{"formula": "MgF2 (ceramic, hot-pressed)", "source": "lab-measured", "Knoop hardness [kgf/mm²]": 585}
{"formula": "SiC (hexagonal)", "source": "lab-measured", "Knoop hardness [kgf/mm²]": 2400}
{"formula": "CdTe", "source": "lab-measured", "Knoop hardness [kgf/mm²]": 50}
{"formula": "Al2O3 (R-3c, corundum, melt grown, indenter axis parallel to c, before thermal treatment, along c)", "source": "lab-measured", "Knoop hardness [kgf/mm²]": 2350}
{"formula": "As2Se3 (amorphous)", "source": "lab-measured", "Knoop hardness [kgf/mm²]": 114}
{"formula": "Al2O3 (ceramic, 2 kg load, density 3.90 g/cm3)", "source": "lab-measured", "Knoop hardness [kgf/mm²]": 1292}
{"formula": "SiO2", "source": "lab-measured", "Knoop hardness [kgf/mm²]": 741}
{"formula": "B12C3 (ceramic)", "source": "lab-measured", "Knoop hardness [kgf/mm²]": 2850}
{"formula": "CaCO3", "source": "lab-measured", "Knoop hardness [kgf/mm²]": 135}
{"formula": "InSb (zincblende, 300 K)", "source": "lab-measured", "Knoop hardness [kgf/mm²]": 223}
{"formula": "ZnS (multispectral grade)", "source": "lab-measured", "Knoop hardness [kgf/mm²]": 150}
{"formula": "MgO (ceramic)", "source": "lab-measured", "Knoop hardness [kgf/mm²]": 800}